Measured properties

Cr7C3 (trigonal, 298 K) by measurement -> hardness 14.2 GPa
Fe3Mo2C (M6C, face-centred cubic, 298 K) by measurement -> hardness 10.5 GPa
MgAl2O4 (Fd-3m, spinel) by measurement -> hardness 13.1 GPa
LaPO4 (ceramic, monazite, pulsed-current sintered, about 97% dense) by measurement -> hardness 4.26 GPa
ZnAl2O4 (ceramic, spinel, transparent bulk ceramic) by measurement -> hardness 10.5 GPa
TiC (298 K) by measurement -> hardness 29 GPa
ZrB2 (film) by measurement -> hardness 43.2 GPa
LaPO4 (P21/c, ceramic, monazite, about 97% dense) by measurement -> hardness 4.26 GPa